| composition | density [g/cm³], measured |
|---|---|
| PbCO3 (Pnma, cerussite, listed as specific gravity) | 6.6 |
| Ba (at STP) | 3.594 |
| CaZn2Si2O7(H2O) (junitoite) | 3.5 |
| Na3AlSiTe4 (monoclinic, calculated from lattice parameters) | 3.99 |
| C (diamond, given as specific gravity) | 3.5 |
| Dy4GaSbS9 (orthorhombic, calculated from X-ray cell) | 5.757 |
| As (given as specific gravity) | 5.727 |
| Lu2O3 (cubic) | 9.42 |
| C0.70H0.27 (amorphous, film, hydrogenated amorphous carbon, PECVD above 500 C, low ion energy, sp2 rich; composition in atomic fractions, 3% unassigned) | 1.44 |
| Mo2C (orthorhombic, 298 K) | 9.18 |
| MnO (Fm-3m, manganosite, 298 K) | 5.368 |
| Be4Si2O7(OH)2 (Cmc21, bertrandite) | 2.6 |